Values from experiment

compound	density (measured) [g/cm³]
SiO2 (amorphous, annealed glass, 298 K)	2.2
NiAs2 (rammelsbergite)	7.1
Yb2(SO4)3	3.8
FeS (troilite)	4.8